Laboratory data

According to lab measurements, K (Debye fit near T/theta = 0.3, calorimetric) has a Debye temperature of 100 K.

According to lab measurements, MgAl2O4 (elastic, 300 K) has a Debye temperature of 862 K.

According to lab measurements, Li (measured at about half the Debye temperature) has a Debye temperature of 344 K.

In the laboratory, Ge (doped with 5.4e19 cm-3 Ga) shows a Debye temperature of 362 K.

According to lab measurements, Sn (tetragonal) has a Debye temperature of 200 K.

According to lab measurements, HfC (Fm-3m, NaCl type, diffraction, 298 K) has a Debye temperature of 461 K.

In the laboratory, Ar (solid, fit to specific heat at temperatures near the Debye temperature, calorimetric) shows a Debye temperature of 85 K.

In the laboratory, AgCl shows a Debye temperature of 162 K.

In the laboratory, FeSi (elastic) shows a Debye temperature of 680 K.

In the laboratory, YbB6 shows a Debye temperature of 265 K.

According to lab measurements, Sn (from elastic constants, elastic) has a Debye temperature of 185 K.

According to lab measurements, Mg1.8Fe0.2SiO4 (Pnma, olivine, elastic, 1400 K) has a Debye temperature of 662 K.

In the laboratory, RbCl (Fm-3m, NaCl type, from X-ray Debye-Waller factors, diffraction) shows a Debye temperature of 157 K.

According to lab measurements, LiF (from elastic constants measured near 0 K, elastic) has a Debye temperature of 734 K.

According to lab measurements, Bi (low-temperature limit, calorimetric) has a Debye temperature of 117 K.

According to lab measurements, Cr (calorimetric, 1.5 to 4.2 K) has a Debye temperature of 630 K.

According to lab measurements, La1.8Sr0.2CuO4 (calorimetric) has a Debye temperature of 376 K.

According to lab measurements, W (from specific heat between half and 1.5 times theta, calorimetric) has a Debye temperature of 315 K.

In the laboratory, Ba8Ni3.8Si42.2 (clathrate type-I, resistivity) shows a Debye temperature of 450 K.

According to lab measurements, Al70.5Pd21Re8.5 (icosahedral quasicrystal, from T^3 coefficient, calorimetric) has a Debye temperature of 445 K.

According to lab measurements, Ni67Al25Co8 (power series expansion method, elastic) has a Debye temperature of 371 K.

In the laboratory, Al (Fm-3m, fcc, elastic, 0 K) shows a Debye temperature of 430 K.

In the laboratory, Zn (from low-temperature T^3 heat capacity, calorimetric) shows a Debye temperature of 310 K.

In the laboratory, MoC0.42 (β-Mo2C, hexagonal L3', carbon disordered, calorimetric) shows a Debye temperature of 492 K.